Reported measurements

Q: What longitudinal speed of sound has been measured for Cu?
A: 4.7 km/s.

Q: What longitudinal speed of sound has been measured for MgO(Al2O3)3.5 (spinel, along [111], 293 K)?
A: 11 km/s.